Cu2ZnSiS4 (β, orthorhombic, 180 K) | measured | unit cell c = 7.42 Å
C3N4 (film, β) | measured | unit cell a = 6.35 Å, c = 2.48 Å
CoAl2O4 (Fd-3m, spinel) | measured | unit cell a = 8.06 Å
Mg5Gd (fcc) | measured | unit cell a = 22.3 Å
Sr10(PO4)6Cl2 (apatite) | measured | unit cell a = 9.87 Å
HgCr2S4 (Fd-3m, spinel) | measured | unit cell a = 10.21 Å
Mg3Al2(SiO4)3 (Ia-3d, garnet, synthetic, anhydrous) | measured | unit cell a = 11.45 Å
Ca6Si6O17(OH)2 (xonotlite) | measured | unit cell a = 16.95 Å, b = 7.34 Å, c = 7.03 Å
Rh23Ga7.75Ge23.25 (defect silicide type) | measured | unit cell a = 5.62 Å
LuMnO3 (P63cm, hexagonal) | measured | unit cell a = 6.04 Å, c = 11.37 Å
In2AsTe (cubic) | measured | unit cell a = 6.09 Å
K0.96Na0.04AlSi3O8 (microcline, triclinic, C-centred cell, 295 K) | measured | unit cell a = 8.57 Å, b = 12.96 Å, c = 7.22 Å
NaWO3 (Pm-3m, cubic perovskite type (E21)) | measured | unit cell a = 3.84 Å
Ni5P4 (P63mc, Ni5P4 type, annealed at 810 C, with NiP2) | measured | unit cell a = 6.79 Å, c = 10.98 Å
SrSO4 (orthorhombic) | measured | unit cell a = 8.36 Å, b = 5.35 Å, c = 6.87 Å
K2Ca(CO3)2 (P63/mmc, fairchildite) | measured | unit cell a = 5.29 Å, c = 13.36 Å
CuTlS2 (I-42d, chalcopyrite, 298 K) | measured | unit cell a = 5.58 Å, c = 11.17 Å
Au2Bi (Fd-3m, C15 (MgCu2 type)) | measured | unit cell a = 7.94 Å
Tb(OH)3 (hexagonal) | measured | unit cell a = 6.28 Å, c = 3.57 Å
TlReO4 (I41/a, scheelite, above 123 C) | measured | unit cell a = 5.76 Å, c = 13.33 Å
Fe2.9Ge2 (P63/mmc, powder, B8_2 (Ni2In type)) | measured | unit cell a = 3.99 Å, c = 5 Å
HoVB4 (YCrB4 type, 298 K) | measured | unit cell c = 3.44 Å
Sn21Cl16(OH)14O6 (R32, hexagonal axes) | measured | unit cell a = 10.02 Å, c = 44.03 Å
HfN (Fm-3m, B1) | measured | unit cell a = 4.53 Å